Values from experiment

Experiments find that Ag (self-diffusion via vacancies, approximate value, for Ag) has an activation energy of diffusion of 185 kJ/mol.
Experiments find that Mo (Im-3m, bcc, for N) has an activation energy of diffusion of 117.2 kJ/mol.
Experiments find that Co (β, for Co, 1043 to 1321 K) has an activation energy of diffusion of 264 kJ/mol.
Experiments find that V (interstitial O, relaxation peak at 0.55 Hz, for O, 447 K) has an activation energy of diffusion of 122.6 kJ/mol.
Experiment gives V (polycrystal, for Ti, 1623 to 2076 K) an activation energy of diffusion of 363.9 kJ/mol.
Experiment gives Al (for Sn, 649 to 906 K) an activation energy of diffusion of 119 kJ/mol.
Experiment gives Al (polycrystal, for Mo, 898 to 928 K) an activation energy of diffusion of 250 kJ/mol.